Reported measurements

TiO2 (Pbca, brookite, mean over coordination polyhedron, for Ti-O) by measurement -> bond length 1.96 Å
W (for W-W) by measurement -> bond length 2.73 Å
RbMnCl3(H2O)2 (P-1, β, for Rb-Cl) by measurement -> bond length 3.33 Å
Au3Cu (cubic, ordered, for Au-Cu) by measurement -> bond length 2.81 Å